## Yb (standard enthalpy of atomisation)
Measured results
cohesive energy: 156 kJ/mol

## Pa (enthalpy of atomisation)
Measured results
cohesive energy: 607 kJ/mol

## Sm (sublimation enthalpy at 25 C, 298 K)
Measured results
cohesive energy: 207 kJ/mol

## Ti (enthalpy of atomisation at 298 K, 298 K)
Measured results
cohesive energy: 472 kJ/mol

## Yb (sublimation enthalpy at 25 C, 298 K)
Measured results
cohesive energy: 152 kJ/mol

## Fe2O3 (atomization enthalpy from thermochemical formation enthalpies)
Measured results
cohesive energy: 2400 kJ/mol

## Mg (sublimation enthalpy to atoms at 298 K, 298 K)
Measured results
cohesive energy: 146 kJ/mol

## U (enthalpy of atomisation at 298 K, from standard state, 298 K)
Measured results
cohesive energy: 527 kJ/mol

## Ni (enthalpy of formation of gaseous atoms at 298 K, 298.15 K)
Measured results
cohesive energy: 430 kJ/mol

## S (enthalpy of atomisation, S(s) to S(g))
Measured results
cohesive energy: 277 kJ/mol

## Eu (enthalpy of atomisation at 298 K, 298.15 K)
Measured results
cohesive energy: 175 kJ/mol

## W (bcc, heat of atomization at 298 K, 298 K)
Measured results
cohesive energy: 846 kJ/mol

## Co (sublimation enthalpy at 25 C, 298 K)
Measured results
cohesive energy: 425 kJ/mol

## In
Measured results
cohesive energy: 241 kJ/mol

## La (standard sublimation enthalpy, not 0 K)
Measured results
cohesive energy: 431 kJ/mol

## Cr (standard sublimation enthalpy, 298 K)
Measured results
cohesive energy: 398 kJ/mol

## Te (atomisation enthalpy at 298 K, 298 K)
Measured results
cohesive energy: 197 kJ/mol

## Ru (sublimation enthalpy to monatomic gas at 298 K, 298 K)
Measured results
cohesive energy: 643 kJ/mol

## Ba (atomization enthalpy at 25 C, 298 K)
Measured results
cohesive energy: 178 kJ/mol

## MnSe (α, 298 K)
Measured results
cohesive energy: 698 kJ/mol

## AgBr (enthalpy of atomisation at 298 K, 298 K)
Measured results
cohesive energy: 497 kJ/mol

## Sn (atomization enthalpy at 25 C, 298 K)
Measured results
cohesive energy: 301 kJ/mol

## Nd (sublimation enthalpy to monatomic gas at 298 K, 298 K)
Measured results
cohesive energy: 328 kJ/mol

## W (enthalpy of atomization at 298 K, 298 K)
Measured results
cohesive energy: 844 kJ/mol